[measured] BaFe12O19 (ceramic, M-type hexaferrite): magnetic order = ferrimagnetic